Experiment gives BaFe2S3 (powder, centre shift relative to 57Co in Rh source, for Fe, 298 K) an isomer shift of 0.33 mm/s.